Laboratory data

composition	unit cell (lab-measured)
BaAl11O16N (hexagonal)	c = 22.66 Å
GaAsO4 (hexagonal)	a = 5 Å, c = 11.4 Å
Zn0.98Ni0.01Co0.01O (P63mc, powder, wurtzite, nominal composition, calcined at 1100 C)	c = 5.21 Å
UGaRh (P-62m, Fe2P type)	c = 3.95 Å